Reported measurements

composition	refractive index (lab-measured)
TlBr	2.37
SiO2 (at 434.047 nm, quartz, absolute index (relative to vacuum), along c, 578 K)	1.5615
Be3Al2(SiO3)6 (at 589.298 nm, beryl, in the basal plane)	1.5841
MgO (at 540 nm, Irtran 5)	1.74
Ca(UO2)2(VO4)2(H2O)9 (at 589 nm, tyuyamunite, middle principal value)	1.87
BaF2 (Fm-3m, at 589 nm, frankdicksonite)	1.472
Mo (at 4762 nm)	4.2
KCl (at 589 nm, sylvine, cubic)	1.49
KBr (at 656.3 nm)	1.5544
ThSiO4 (P21/c, at 589 nm, huttonite (monazite group), natural mineral, least principal value)	1.898
TiO2 (at 589 nm, rutile, in the basal plane)	2.621
Na2HPO4(H2O)12 (Cc, at 589 nm, monoclinic, least principal value)	1.432
Ca3Fe2(SiO4)3 (Ia-3d, at 589 nm, andradite garnet, approximate, natural mineral)	1.89
Na2SiO3 (single listed value)	1.52
KLa(SO4)2(H2O) (P21/c, at 591 nm, greatest principal value, 298 K)	1.604
As2Se3 (amorphous, at 1200 nm)	2.77
Mg3Si2O5(OH)4 (at 589 nm, serpentine, monoclinic, middle principal value)	1.56
H4Ca(PO4)2(H2O)1 (at 589 nm, least principal value)	1.496
BeAl2O4 (Pnma, at 589 nm, chrysoberyl, natural mineral, varies with Fe content, least principal value)	1.746
CaMg0.82Fe0.18(CO3)2 (R-3, at 671 nm, dolomite, in the basal plane)	1.6931
Nd2(MoO4)3 (at 589 nm, tetragonal)	2.005
Mg2Al2(CO3)4(OH)2(H2O)15 (at 589 nm, indigirite, least principal value)	1.472
BaSO4 (at 589 nm, barite, one index of a birefringent crystal)	1.637
Zn2AsO4(OH) (at 589 nm, adamite, least principal value)	1.722
CeO2 (film, evaporated coating)	2.2
CaMgSi2O6 (at 589 nm, diopside, anisotropic crystal)	1.67
KBr (at 10000 nm, 293 K)	1.5264
BaSO4 (at 589 nm, barite, least principal value)	1.64
AlN (typical of several reports)	2.15
Ag (film, at 600 nm, evaporated)	0.06
SiO2 (at 546 nm, quartz, along c, 73 K)	1.5572
CaF2 (Fm-3m, at 706.52 nm, fluorite)	1.4318